{"formula": "RhSn (P213, B20)", "source": "experimental", "unit cell": "a = 5.122 Å"}
{"formula": "OsB2.2 (orthorhombic, approximate composition)", "source": "experimental", "unit cell": "b = 2.872 Å"}
{"formula": "FeSe (P4/nmm, B10)", "source": "experimental", "unit cell": "a = 3.78 Å, c = 5.53 Å"}
{"formula": "PuBr3 (orthorhombic)", "source": "experimental", "unit cell": "a = 4.097 Å, b = 12.617 Å, c = 9.147 Å"}
{"formula": "LiCoSbO4 (spinel)", "source": "experimental", "unit cell": "a = 8.56 Å"}
{"formula": "Mn3(PO4)2(H2O)7 (switzerite, P21/a setting)", "source": "experimental", "unit cell": "a = 8.528 Å, b = 13.166 Å, c = 11.812 Å"}
{"formula": "NH4Sm(SO4)2(H2O)4 (powder, monoclinic)", "source": "experimental", "unit cell": "a = 6.574 Å, b = 18.842 Å, c = 8.736 Å"}
{"formula": "FeV (Pm-3m, CsCl type)", "source": "experimental", "unit cell": "a = 2.91 Å"}
{"formula": "CeRh4Sb9Sn3 (Im-3, filled skutterudite)", "source": "experimental", "unit cell": "a = 9.268 Å"}
{"formula": "PbZrO3 (orthorhombic perovskite, 298 K)", "source": "experimental", "unit cell": "a = 5.88 Å, b = 11.75 Å, c = 8.21 Å"}
{"formula": "Er6MnGe2S14 (P63, hexagonal)", "source": "experimental", "unit cell": "c = 5.8 Å"}
{"formula": "DyCl2 (SrI2 type)", "source": "experimental", "unit cell": "a = 13.38 Å, b = 7.06 Å, c = 6.76 Å"}
{"formula": "YSi2 (I41/amd, alpha-ThSi2 type)", "source": "experimental", "unit cell": "a = 4.04 Å, c = 13.42 Å"}
{"formula": "SrFe0.34Ti0.66O3 (powder, cubic perovskite, annealed in nitrogen, 298 K)", "source": "experimental", "unit cell": "a = 3.908 Å"}
{"formula": "K2Ca4(Si8O18(OH))2(H2O)12 (rhodesite, Pmam setting)", "source": "experimental", "unit cell": "a = 23.416 Å, b = 6.555 Å, c = 7.05 Å"}
{"formula": "Ag2Hg3 (moschellandsbergite)", "source": "experimental", "unit cell": "a = 10.04 Å"}
{"formula": "Li0.12Na0.88Ta0.7Nb0.3O3 (ceramic, orthorhombic Pbnm, hyper-hardened (rapidly quenched))", "source": "experimental", "unit cell": "a = 5.46 Å, b = 5.524 Å, c = 7.774 Å"}
{"formula": "NaAlSi3O8 (low albite, triclinic, C-1 setting, 13 K)", "source": "experimental", "unit cell": "a = 8.115 Å, b = 12.762 Å, c = 7.158 Å"}
{"formula": "V3N (hexagonal)", "source": "experimental", "unit cell": "a = 2.831 Å, c = 4.533 Å"}
{"formula": "TaFeTe4 (α, after heating to 450 °C, coexisting with β phase)", "source": "experimental", "unit cell": "b = 3.636 Å"}
{"formula": "Ba2LaRuO6 (powder, monoclinic distorted perovskite)", "source": "experimental", "unit cell": "a = 6.029 Å, b = 6.043 Å, c = 8.541 Å"}
{"formula": "MnMoO4 (α)", "source": "experimental", "unit cell": "a = 10.498 Å"}
{"formula": "Ca3V2Ge3O12 (Ia-3d, garnet)", "source": "experimental", "unit cell": "a = 12.324 Å"}
{"formula": "Fe0.2Ni0.8 (fcc, 80% Ni, 298 K)", "source": "experimental", "unit cell": "a = 3.54 Å"}